{"formula": "CuSO4(H2O)5 (298 K)", "source": "experimental", "standard entropy [J/(mol K)]": 301}